## Tl0.5Pb0.5Sr2Ca2Cu3O9 (nominal oxygen content)
Experimental results
superconducting temperature: 115 K

## HgBa2CuO4 (optimally doped with excess oxygen)
Experimental results
superconducting temperature: 97 K

## YBa2Cu3O7 (Y-123, optimally doped)
Experimental results
superconducting temperature: 92 K

## TlMo3Se3
Experimental results
superconducting temperature: 6.5 K

## Pb
Experimental results
superconducting temperature: 7.2 K

## La1.84Sr0.16CuO4 (maximum of the doping series, approximate composition)
Experimental results
superconducting temperature: 38 K

## FeSe (approximate, bulk)
Experimental results
superconducting temperature: 8 K

## La1.88Sr0.12CuO4
Experimental results
superconducting temperature: 29.9 K

## Bi2Sr2CaCu2O8 (orthorhombic Bi-2212, approximate)
Experimental results
superconducting temperature: 85 K

## La1.94Ba0.06CuO4
Experimental results
superconducting temperature: 16.5 K

## Bi2Sr2CaCu2O8 (Bi2212, doped with 1.5% Co on Cu sites)
Experimental results
superconducting temperature: 65 K

## CaBaLaCu3O7 (tetragonal, nominal O7)
Experimental results
superconducting temperature: 80 K